Values from experiment

Hg (solid, along c, 227.65 K) was studied experimentally, and its resistivity equals 17.8 μΩ cm.
YBa2Cu3O7 (film, 1000 A film on LaAlO3, Tc 90.1 K, in the basal plane, 295 K) was studied experimentally, and its resistivity equals 264 μΩ cm.
NbSi2 (argon-arc melted, 293 K) was studied experimentally, and its resistivity equals 52 μΩ cm.
As measured, Cu0.53Ni0.47 (composition converted from weight percent) is found to have a resistivity of 49.87 μΩ cm.
Y80Si20 (amorphous, metallic glass, at 4.2 K, 4.2 K) was studied experimentally, and its resistivity equals 505 μΩ cm.
Cu0.7153Pd0.2847 (273 K) was studied experimentally, and its resistivity equals 21.73 μΩ cm.
PuPd3 (Pm-3m, AuCu3 type, 300 K) was studied experimentally, and its resistivity equals 125 μΩ cm.
Cu (polycrystal, soft annealed conductor wire, 293 K) was studied experimentally, and its resistivity equals 1.784 μΩ cm.
TiC (298 K) was studied experimentally, and its resistivity equals 51 μΩ cm.
As measured, Ni (293 K) is found to have a resistivity of 6.99 μΩ cm.
Eu (Im-3m, bcc, 298 K) was studied experimentally, and its resistivity equals 81 μΩ cm.
As measured, Mn (complex cubic) is found to have a resistivity of 160 μΩ cm.